Measured properties

Measurements on Al2O3 (approximate, calcined alumina, at least 99.1% pure) yield a melting point of 2040 °C.
Measurements on XeF2 (solid, sublimes at 114.3 C) yield a melting point of 129 °C.
Measurements on MgCl2(H2O)6 yield a melting point of 117 °C.
Measurements on Li2MoO4 yield a melting point of 702 °C.